Experiment gives (K0.5Na0.5)0.97Bi0.01(Nb0.98Zr0.02)O3 (ceramic) a ferroelectric Curie temperature of 370 °C.

Experiment gives Ba2Na3GdNb10O30 a ferroelectric Curie temperature of 170 °C.

Experiment gives Bi0.3Pb0.7In0.3Ti0.7O3 (tetragonal perovskite, 1-3 mol% BaTiO3 added, from dielectric temperature behaviour) a ferroelectric Curie temperature of 570 °C.

Experiments find that Pb(Mg0.3333Nb0.6667)0.65Ti0.35O3 (film, perovskite, broad maximum, sol-gel film 0.4 um thick) has a ferroelectric Curie temperature of 148 °C.

Experiments find that BaTiO3 (flux-grown crystals, approximate) has a ferroelectric Curie temperature of 120 °C.

Experiments find that (Pb(Mg0.3333Ta0.6667)O3)0.62(PbTiO3)0.38 (perovskite, approximate value, at morphotropic phase boundary composition) has a ferroelectric Curie temperature of 80 °C.

Experiment gives Bi0.36Pb0.64Sc0.36Ti0.64O3 (ceramic, perovskite, near morphotropic phase boundary) a ferroelectric Curie temperature of 450 °C.

Experiment gives BiFeO3 (R3c, rhombohedrally distorted perovskite) a ferroelectric Curie temperature of 850 °C.

Experiments find that BaTiO3 (unstrained) has a ferroelectric Curie temperature of 120 °C.

Experiment gives Na0.5Bi4.5Ti4O15 (with 0.5 wt% CeO2 added) a ferroelectric Curie temperature of 655 °C.

Experiments find that Ba(Ti0.85Zr0.15)O3 (ceramic) has a ferroelectric Curie temperature of 56 °C.

Experiments find that Ba0.5Sr0.5Nb2O6 (P4bm) has a ferroelectric Curie temperature of 130 °C.